Reported measurements

I2 (298 K) by measurement -> cohesive energy 213.68 kJ/mol
Ir (atomization enthalpy at 0 K, 0 K) by measurement -> cohesive energy 668 kJ/mol
Tb (enthalpy of formation of monatomic gas) by measurement -> cohesive energy 389 kJ/mol
Pt (sublimation enthalpy, 298.15 K) by measurement -> cohesive energy 565 kJ/mol
Na (atomization enthalpy at 298 K, 298 K) by measurement -> cohesive energy 107 kJ/mol
NaCl (enthalpy of atomisation at 298 K, 298 K) by measurement -> cohesive energy 640.15 kJ/mol
Pd (0 K) by measurement -> cohesive energy 377.4 kJ/mol
Ta (Im-3m, bcc, enthalpy of formation of monatomic gas) by measurement -> cohesive energy 782 kJ/mol
Tl (atomisation enthalpy at 298 K from standard-state element, 298 K) by measurement -> cohesive energy 182.2 kJ/mol
U (standard sublimation enthalpy, 298 K) by measurement -> cohesive energy 533 kJ/mol
Ru (enthalpy of atomisation at 298 K, not 0 K, 298 K) by measurement -> cohesive energy 650.6 kJ/mol
Sr (standard enthalpy of sublimation to atoms) by measurement -> cohesive energy 164 kJ/mol
Fe (sublimation enthalpy to atoms at 298 K, 298 K) by measurement -> cohesive energy 415.5 kJ/mol
Sb (standard enthalpy of atomization) by measurement -> cohesive energy 264 kJ/mol
Se (enthalpy of atomisation at 298 K, 298 K) by measurement -> cohesive energy 223.4 kJ/mol
Pu (enthalpy of atomisation at 298 K, from standard state, 298 K) by measurement -> cohesive energy 364.4 kJ/mol
Cs (atomization enthalpy) by measurement -> cohesive energy 79 kJ/mol
Se (enthalpy of atomization at room temperature, 298 K) by measurement -> cohesive energy 227 kJ/mol
Ni (ccp, atomization enthalpy at 298.15 K, not 0 K, 298.15 K) by measurement -> cohesive energy 430.1 kJ/mol
Sr (standard enthalpy of atomization at 298 K, 298 K) by measurement -> cohesive energy 164 kJ/mol
Ge (enthalpy of atomization at 298 K, from standard state, 298 K) by measurement -> cohesive energy 374.5 kJ/mol
Xe (solid, approximate, latent heat of melting plus vaporization) by measurement -> cohesive energy 14.9 kJ/mol
Zr (atomisation enthalpy at 298 K, from standard state, 298 K) by measurement -> cohesive energy 608.4 kJ/mol
Au (sublimation enthalpy at 298.15 K, 298 K) by measurement -> cohesive energy 368 kJ/mol
Y (heat of atomization) by measurement -> cohesive energy 421 kJ/mol
C (graphite, enthalpy of atomisation) by measurement -> cohesive energy 717 kJ/mol
U (standard enthalpy of atomisation) by measurement -> cohesive energy 533 kJ/mol
Er (standard enthalpy of atomization) by measurement -> cohesive energy 316 kJ/mol
Mn (standard atomisation enthalpy at 298 K, 298 K) by measurement -> cohesive energy 283 kJ/mol
Te (atomisation enthalpy at 298.15 K, 298 K) by measurement -> cohesive energy 196.7 kJ/mol
U (heat of sublimation) by measurement -> cohesive energy 488 kJ/mol
Rb (enthalpy of atomisation at 298 K, 298 K) by measurement -> cohesive energy 80.9 kJ/mol